{"formula": "Fe2TeO6 (P42/mnm, trirutile, Fe3+ site, saturation value, for Fe)", "source": "measured", "hyperfine field [kOe]": 520}
{"formula": "Fe3Se4 (higher-field site of two Fe sites, magnetically ordered, for Fe)", "source": "measured", "hyperfine field [kOe]": 230}
{"formula": "FeS (powder, troilite, in Zvonkovoe H6 chondrite, for Fe, 295 K)", "source": "measured", "hyperfine field [kOe]": 313.1}
{"formula": "Fe2O3 (alpha, at Sn impurity nuclei, for Sn, 300 K)", "source": "measured", "hyperfine field [kOe]": 126}
{"formula": "Fe3B (amorphous, average of the field distribution, for Fe)", "source": "measured", "hyperfine field [kOe]": 286}
{"formula": "Ni (polycrystal, dilute 111Cd impurity in Ni, extrapolated to zero applied field, field opposite to magnetisation, for Cd, 298 K)", "source": "measured", "hyperfine field [kOe]": 68.8}
{"formula": "LuFe4B (CeCo4B type, second subspectrum, 40% of intensity, site assignment uncertain (6i-like), for Fe, 4 K)", "source": "measured", "hyperfine field [kOe]": 178}
{"formula": "Fe2O3 (powder, product of iron oxalate decomposed at 300 °C, for Fe)", "source": "measured", "hyperfine field [kOe]": 487}
{"formula": "Ba2FeMoO6 (polycrystal, cubic double perovskite, Fe on ordered site, annealed 1300 C, for Fe, 10 K)", "source": "measured", "hyperfine field [kOe]": 457}
{"formula": "Fe (dilute implanted impurity, substitutional site (129Cs source), for Xe)", "source": "measured", "hyperfine field [kOe]": 1540}
{"formula": "Rb2FeF5 (saturation value, all sublattices, for Fe, 0 K)", "source": "measured", "hyperfine field [kOe]": 430}
{"formula": "PrFe2 (Fd-3m, polycrystal, MgCu2 type, single Fe site, easy direction [100], for Fe, 4 K)", "source": "measured", "hyperfine field [kOe]": 190}